Reported measurements

By experiment, one obtains for CaZr0.985Ti0.015O3 (theoretical density from XRD) a density of 4.66 g/cm³.
Measurements on TlBr (300 K) yield a density of 7.56 g/cm³.
By experiment, one obtains for Cu2O (cuprite, specific gravity of mineral) a density of 6.14 g/cm³.
By experiment, one obtains for Mn15C4 a density of 7.3 g/cm³.
Measurements on Pb0.9895Tl0.0105 (296 K) yield a density of 11.348 g/cm³.
Measurements on P (white, cubic, 293 K) yield a density of 1.82 g/cm³.
Measurements on Rb (Im-3m, bcc, 100 K) yield a density of 1.59 g/cm³.
By experiment, one obtains for AgI (303 K) a density of 5.683 g/cm³.